Measured properties

Experiment gives Mn2Si2O6 (P21/c, primitive clinopyroxene, mean of 4, SiB site, for Si-O) a bond length of 1.637 Å.

Experiments find that Fe40Ni40B20 (amorphous, for B-Ni) has a bond length of 2 Å.

Experiment gives GaF3 (for Ga-F) a bond length of 1.89 Å.

Experiment gives LiH3(SeO3)2 (Pc, Li-O(1), for Li-O, 298 K) a bond length of 2.126 Å.

Experiment gives Mn2SiO4 (Pnma, olivine type, T-O(3) bond of tetrahedron, for Si-O) a bond length of 1.64 Å.

Experiment gives MnP4 (C2/c, 8L monoclinic, average of the six M-P bonds, for Mn-P) a bond length of 2.282 Å.

Experiment gives Ar (Fm-3m, fcc, cryogenic solid, for Ar-Ar) a bond length of 3.84 Å.

Experiment gives V7O13 (mean in octahedron 3 (V5-V6), for V-O) a bond length of 1.942 Å.

Experiment gives S5N5AuCl4 (P21/m, Au-Cl(1), for Au-Cl) a bond length of 2.274 Å.

Experiments find that Mg3Al2Si3O12 (Ia-3d, garnet, eight-fold site, longer set of four, for Mg-O) has a bond length of 2.343 Å.

Experiments find that VCl2 (for V-Cl) has a bond length of 2.54 Å.

Experiments find that WOCl4 (I4, body-centered tetragonal, long W-O bond in chain, for W-O) has a bond length of 2.18 Å.

Experiments find that CoF2 (four shorter bonds, for Co-F) has a bond length of 2.04 Å.

Experiments find that V2O3 (R-3c, rhombohedral, shorter of two V-O distances, for V-O) has a bond length of 1.971 Å.

Experiment gives S (Fddd, α (orthorhombic), for S-S) a bond length of 2.037 Å.

Experiments find that NaNH4SeO4(H2O)2 (II, Na(II)-O3, for Na-O, 148 K) has a bond length of 2.37 Å.

Experiments find that W (β, cubic, for W-W) has a bond length of 2.52 Å.

Experiments find that Mg2SiO4 (Pnma, α (olivine), average metal-oxygen distance, for Mg-O) has a bond length of 2.112 Å.

Experiment gives LiN3 (C2/m, for Li-N) a bond length of 2.21 Å.

Experiments find that V3As2 (P4/m, shortest, for V-V) has a bond length of 2.68 Å.

Experiments find that N2H5Br (C2/c, for N-N) has a bond length of 1.45 Å.

Experiment gives Zn3(PO4)2 (C2/c, α, mean over one of two ZnO4 tetrahedra, for Zn-O) a bond length of 1.96 Å.

Experiment gives CeSb (Fm-3m, NaCl type (B1), for Ce-Sb) a bond length of 3.2 Å.

Experiment gives Al2MgO4 (Fd-3m, spinel, for Al-O) a bond length of 1.93 Å.

Experiment gives Sr2MnGaO4.78F1.22 (P4/mmm, powder, tetragonal perovskite, apical; equatorial Ga-(O,F) bonds are shorter, for Ga-O) a bond length of 2.016 Å.

Experiments find that TmBr3 (for Tm-Br) has a bond length of 2.805 Å.

Experiments find that MnF3 (shortest pair in distorted octahedron, for Mn-F) has a bond length of 1.79 Å.

Experiments find that K4C60 (I4/mmm, powder, body-centered tetragonal, closest K-C distance, merohedrally disordered model, for K-C, 300 K) has a bond length of 3.33 Å.

Experiment gives SiS2 (Ibam, SiS2 type, for Si-S) a bond length of 2.14 Å.

Experiment gives Li (Im-3m, bcc, for Li-Li) a bond length of 3.02 Å.

Experiments find that K3BP2 (C2/c, for B-P) has a bond length of 1.767 Å.

Experiments find that As2O5 (mean, octahedral AsO6 site, for As-O) has a bond length of 1.82 Å.